Experimental results

- Si (sublimation enthalpy to atoms at 298 K, 298 K): cohesive energy (experimental) 455.6 kJ/mol
- Hg (solid, sublimation enthalpy at melting point, 234 K): cohesive energy (experimental) 64 kJ/mol
- K (enthalpy of atomization at 298 K, 298 K): cohesive energy (experimental) 90 kJ/mol
- Rb (standard atomisation enthalpy): cohesive energy (experimental) 81 kJ/mol
- Te (enthalpy of atomization at 298 K, 298 K): cohesive energy (experimental) 192 kJ/mol
- Ga (standard enthalpy of atomization at 25 C, most stable form, 298 K): cohesive energy (experimental) 276 kJ/mol
- C (graphite, atomization enthalpy at 298 K, 298 K): cohesive energy (experimental) 715 kJ/mol
- Tm (sublimation (atomisation) enthalpy): cohesive energy (experimental) 247 kJ/mol
- Ag (heat of sublimation): cohesive energy (experimental) 284 kJ/mol
- K (standard enthalpy of atomization, 298 K): cohesive energy (experimental) 90 kJ/mol
- Au (atomisation enthalpy at 298 K, 298 K): cohesive energy (experimental) 366 kJ/mol
- Li (standard enthalpy of atomisation at 298.15 K, 298 K): cohesive energy (experimental) 159.4 kJ/mol
- Zr (enthalpy of atomisation): cohesive energy (experimental) 610 kJ/mol
- Ba(OH)2(H2O)8 (enthalpy of atomisation at 298.15 K, 298 K): cohesive energy (experimental) 9931.6 kJ/mol
- Co (standard enthalpy of atomisation): cohesive energy (experimental) 427 kJ/mol
- Tc (enthalpy of atomization): cohesive energy (experimental) 661 kJ/mol
- P (white, atomization enthalpy at 298 K, 298 K): cohesive energy (experimental) 316.3 kJ/mol
- Mo (standard enthalpy of atomisation): cohesive energy (experimental) 659 kJ/mol
- Be (enthalpy of atomisation): cohesive energy (experimental) 321 kJ/mol
- Er (sublimation enthalpy to monatomic gas at 298 K, 298 K): cohesive energy (experimental) 317.1 kJ/mol
- Ca (atomization enthalpy of standard state, 298 K): cohesive energy (experimental) 178.2 kJ/mol
- Li (enthalpy of atomisation at 25 C, 298 K): cohesive energy (experimental) 162 kJ/mol
- Ca3(PO4)2 (standard enthalpy of atomisation, 298 K): cohesive energy (experimental) 7278 kJ/mol
- Se (standard atomisation enthalpy, 298 K): cohesive energy (experimental) 227 kJ/mol
- Re (standard sublimation enthalpy): cohesive energy (experimental) 791 kJ/mol
- C (graphite, enthalpy of sublimation to atoms): cohesive energy (experimental) 718 kJ/mol
- Si (0 K): cohesive energy (experimental) 451 kJ/mol
- S (α, standard enthalpy of atomization): cohesive energy (experimental) 278 kJ/mol
- Ti (standard enthalpy of atomization at 298 K, 298 K): cohesive energy (experimental) 470 kJ/mol
- NaCl: cohesive energy (experimental) 642 kJ/mol
- Mo (sublimation enthalpy at 25 C, 298 K): cohesive energy (experimental) 664.5 kJ/mol
- B (0 K): cohesive energy (experimental) 556 kJ/mol